## EuSe (Cl doped)
Measured results
Curie temperature: 18 K

## Nd0.5Ca0.2Sr0.3MnO3 (Pnma, polycrystal)
Measured results
Curie temperature: 195 K

## EuS
Measured results
Curie temperature: 18 K

## Ni
Measured results
Curie temperature: 632 K

## CrTe (P63/mmc, NiAs type, approximate)
Measured results
Curie temperature: 340 K

## Co0.60Ga0.40 (quenched sample)
Measured results
Curie temperature: 203 K

## Er
Measured results
Curie temperature: 19 K

## La0.67Sr0.33MnO3 (film, ultrathin insulating film under 10 unit cells on SrTiO3 (110), approximate)
Measured results
Curie temperature: 560 K